composition & method & linear thermal expansion coefficient [10⁻⁶/K] \\
\hline
B4C (CVD fiber) & experiment & 5 \\
Tl0.22Co4Sb12 (Im-3, skutterudite, 180 to 300 K) & experiment & 7.4 \\
NbB2 (293 to 1923 K) & experiment & 8.6 \\
YBa2Cu3O7 (ceramic, 300 K) & experiment & 11.43 \\
ZrC (mean coefficient, 298 to 1273 K) & experiment & 6.9 \\
WSi2 (ceramic, mean up to 500 C) & experiment & 7.8 \\
Si (850 K) & experiment & 4.2 \\
Si (polycrystal, 1273 K) & experiment & 3.9 \\
Zn3P2 & experiment & 14 \\
ZnTe (200 K) & experiment & 7.58 \\
Ag (Fm-3m, fcc, 298 to 333 K) & experiment & 18.3 \\
Ti (mean up to 100 C) & experiment & 9.5 \\
BaNdCo2O6 (double perovskite, oxygen-deficient (O6-delta), low-temperature range, 298 to 573 K) & experiment & 17.9 \\
Cu (polycrystal, commercial sheet metal) & experiment & 16.9 \\
Au0.9Pt0.1 (well-annealed alloy, provisional values, 500 K) & experiment & 13.4 \\
Al2O3 (ruby, doped with 0.05 wt% Cr3+) & experiment & 6 \\
UAl3 (273 to 873 K) & experiment & 14.945 \\
ZnAl2O4 (spinel) & experiment & 8.72 \\
C (Fd-3m, diamond, 500 K) & experiment & 2.7 \\
ZrB2 (approximate, 298 to 1273 K) & experiment & 6 \\
Bi2Te3 (along c, 293 K) & experiment & 22.2 \\
Tc (polycrystal, hcp, 150 to 298 K) & experiment & 7.05 \\
NaCl (Fm-3m, rock salt, 273 to 373 K) & experiment & 40 \\
RbCl (300 K) & experiment & 32.8 \\
Ti (polycrystal, commercially pure, 99.5% Ti, wrought, 293 to 373 K) & experiment & 8.6 \\
NH4Cl (CsCl structure, 298 K) & experiment & 58.5 \\
Sn (white, 273 to 373 K) & experiment & 21.2 \\
Ni (fcc, 273 to 373 K) & experiment & 12.8 \\
PbSe (cubic, 100 K) & experiment & 17.37 \\
NdBa0.5Sr0.5Co2O5 (P4/mmm, ceramic, tetragonal layered double perovskite, oxygen content 5+delta, 308 to 473 K) & experiment & 16.79 \\
As (in the basal plane, 298 K) & experiment & 3.3 \\
TiO2 (I41/amd, anatase, along a) & experiment & 4.68 \\